Reported measurements

formula, source, zone-centre TO phonon [cm⁻¹]
"BaF2 (Fm-3m, fluorite, F1u mode)", experimental, 189
InSb (cubic), experimental, 179
"BN (polycrystal, cubic, 300 K)", experimental, 1056
LiBr (low temperature), experimental, 187
"ZnO (P63mc, wurtzite)", experimental, 407
AlN (film), experimental, 665
LiCl, experimental, 221
"LiF (main mode of two-oscillator fit, 85 K)", experimental, 315